As measured, NaCl (Fm-3m, halite, for Na, 773 to 1023 K) is found to have a diffusion prefactor D0 of 33 cm²/s.
As measured, SnO2 (film, chemical (ambipolar) diffusion, above 700 K, includes defect formation, for O) is found to have a diffusion prefactor D0 of 2.3e-07 cm²/s.
CdTe (for In) was studied experimentally, and its diffusion prefactor D0 equals 0.41 cm²/s.
Si (for Si, 1493 to 1673 K) was studied experimentally, and its diffusion prefactor D0 equals 1800 cm²/s.
InAs (for Cd, 923 to 1173 K) was studied experimentally, and its diffusion prefactor D0 equals 0.00074 cm²/s.
As measured, Mg2SiO4 (olivine, for Ni, 1523 to 1723 K) is found to have a diffusion prefactor D0 of 220 cm²/s.
As measured, Zn (P63/mmc, hcp, for Zn, in the basal plane, 513 to 683 K) is found to have a diffusion prefactor D0 of 0.58 cm²/s.
W (Im-3m, bcc, volume diffusion, for Th) was studied experimentally, and its diffusion prefactor D0 equals 1 cm²/s.
As measured, Cu (fcc, for Cu) is found to have a diffusion prefactor D0 of 0.2 cm²/s.
As measured, V (bcc, dilute solution, for O) is found to have a diffusion prefactor D0 of 0.01 cm²/s.
Ni (self-diffusion, for Ni) was studied experimentally, and its diffusion prefactor D0 equals 1.9 cm²/s.
Se (polycrystal, for Tl, 333 to 423 K) was studied experimentally, and its diffusion prefactor D0 equals 0.002 cm²/s.